Measured properties

Th (Fm-3m, alpha, fcc, Cu type, van Arkel-de Boer metal, 298 K) | lab-measured | unit cell a = 5.08 Å
Mo2C (fcc, 30.35 atom % carbon, prepared from Mo in CO and H2) | lab-measured | unit cell a = 4.14 Å